Laboratory data

compound & method & activation energy of diffusion [kJ/mol] \\
\hline
SiO2 (amorphous, vitreous silica, for H2, 573 to 1273 K) & experiment & 44 \\